| compound | heat capacity [cal/(mol K)], measured |
|---|---|
| Eu2(SO4)3(H2O)8 (298 K) | 146 |
| Ag1.64Te (298 K) | 18.385 |
| FeBr2 (298 K) | 20.07 |
| CaHPO4 (298.15 K) | 26.3 |